B2OsSc is a metal (E_g = 0 eV). What is the band gap of LaOs4Sb12? It has none, as it is a metal. W3Os is a metal, with no band gap. OsW2 is a metal, with no band gap. CeOs2 is a metal, with no band gap. PrOs4P12 is a metal, with no band gap.